Values from experiment

In the laboratory, BaZn0.5W0.5O3 (perovskite, cell of 8 ABO3 units) shows a unit cell of a = 8.12 Å.
According to lab measurements, CoSb2 (marcasite) has a unit cell of b = 6.42 Å.
In the laboratory, LiNaB4O7 shows a unit cell of a = 13.33 Å, b = 14.07 Å, c = 10.24 Å.
According to lab measurements, Bi2Sr2CaCu2O8 (Bi2212) has a unit cell of a = 5.41 Å, b = 5.41 Å, c = 30.81 Å.
In the laboratory, AgAlTe2 (I-42d, chalcopyrite, 300 K) shows a unit cell of a = 6.3 Å.
In the laboratory, Ge0.75Pt0.25O2 (P42/mnm, powder, rutile) shows a unit cell of a = 4.43 Å, c = 2.93 Å.
In the laboratory, V8C7 (P4332, cubic, ordered) shows a unit cell of a = 8.33 Å.
According to lab measurements, LaTlO3 (hexagonal) has a unit cell of a = 3.91 Å, c = 12.37 Å.
In the laboratory, EuInO3 (orthorhombic) shows a unit cell of a = 5.57 Å, b = 5.83 Å, c = 8.08 Å.
In the laboratory, Zr0.5Nb0.5Ni2Ga (Fm-3m, powder, Heusler, 300 K) shows a unit cell of a = 5.99 Å.
In the laboratory, Pb0.99La0.01(Zr0.91Ti0.09)O3 (ceramic, orthorhombic antiferroelectric Pnma, metastable, 8 wt% retained at zero pressure after release from 0.552 GPa, 250 K) shows a unit cell of a = 5.86 Å, b = 8.19 Å, c = 5.86 Å.
In the laboratory, PrSrFeO4 (I4/mmm, K2NiF4 type) shows a unit cell of a = 3.84 Å, c = 12.6 Å.
In the laboratory, YbAgCu4 (F-43m, AuBe5 type) shows a unit cell of a = 7.07 Å.
In the laboratory, MnTe2 (Pa-3, cubic) shows a unit cell of a = 6.96 Å.
According to lab measurements, W (powder, 297.95 K) has a unit cell of a = 3.17 Å.
According to lab measurements, LaOF (powder, γ (tetragonal), 723 K) has a unit cell of a = 4.12 Å, c = 5.86 Å.